Be22Re (cubic) by measurement -> superconducting temperature 9.65 K